Experimental results

Experiment gives Ce (298 K) a heat capacity of 26.26 J/(mol K).
Experiments find that (NH4)2SO4 has a heat capacity of 186.2 J/(mol K).
Experiments find that Na0.74K0.26AlSi2.20O6.40(H2O)2.39 (merlinoite, 298.15 K) has a heat capacity of 333.7 J/(mol K).
Experiments find that AlBr3 (298 K) has a heat capacity of 101.67 J/(mol K).
Experiment gives AlSb (listed as cv, 300 K) a heat capacity of 43.2 J/(mol K).
Experiments find that Fe (bcc, 300 K) has a heat capacity of 25 J/(mol K).
Experiment gives Be (polycrystal) a heat capacity of 16.78 J/(mol K).
Experiments find that SiO2 (amorphous, fused quartz, 295 K) has a heat capacity of 44.31 J/(mol K).
Experiments find that Al has a heat capacity of 25.2 J/(mol K).
Experiments find that Au (fcc, 293 K) has a heat capacity of 25.2 J/(mol K).
Experiment gives InSe (298.15 K) a heat capacity of 49.75 J/(mol K).
Experiments find that BaUO4 (Pbcm, orthorhombic, 298.15 K) has a heat capacity of 143.8 J/(mol K).
Experiment gives P (mean over range, 273 to 324 K) a heat capacity of 23.7 J/(mol K).
Experiments find that CdTe (F-43m, zincblende, 300 K) has a heat capacity of 49.8 J/(mol K).
Experiment gives Zn (cast, pure, 291 K) a heat capacity of 25.2 J/(mol K).
Experiment gives Ir (from polynomial fit to data, 298.15 K) a heat capacity of 24.854 J/(mol K).